Experiment gives CaCO3 (at 273 or 293 K) an elastic constant C11 of 144 GPa. Experiment gives Si0.65H0.35 (amorphous, film, a-Si:H, about 35 at% H, deposited at 300 K) an elastic constant C11 of 90 GPa. Experiment gives Al2O3 (300 K) an elastic constant C11 of 497 GPa. Experiments find that CaCO3 (calcite, 298 K) has an elastic constant C11 of 144 GPa.